[experimental] ZnS (polycrystal, CVD, multispectral grade): Young's modulus = 88 GPa
[experimental] Si3N4 (hexagonal): Young's modulus = 330 GPa
[experimental] SiC (ceramic, 300 K): Young's modulus = 380 GPa
[experimental] Al2O3 (ceramic, monolithic, density 3.75 g/cm3): Young's modulus = 320 GPa
[experimental] AlN (P63mc, film, wurtzite): Young's modulus = 295 GPa
[experimental] Ti (commercially pure, grade 2): Young's modulus = 105 GPa
[experimental] Si (polycrystal, polysilicon): Young's modulus = 167 GPa
[experimental] Cd (isotropic aggregate, 293 K): Young's modulus = 49.6 GPa
[experimental] Fe (along [111]): Young's modulus = 284.2 GPa
[experimental] Si (film, polysilicon MEMS layer): Young's modulus = 162 GPa
[experimental] Ti (373 K): Young's modulus = 110 GPa
[experimental] AlN (P63mc, ceramic, wurtzite): Young's modulus = 304 GPa